Experiment gives K (for K) a diffusion prefactor D0 of 0.32 cm²/s.
Experiment gives Co0.2Fe0.8 (fcc, interdiffusion, for Co-Fe, 1273 to 1673 K) a diffusion prefactor D0 of 0.0029 cm²/s.
Experiment gives Cu (for Au, 633 to 1350 K) a diffusion prefactor D0 of 0.24 cm²/s.
Experiment gives Au (Fm-3m, fcc, self-diffusion, for Au) a diffusion prefactor D0 of 0.09 cm²/s.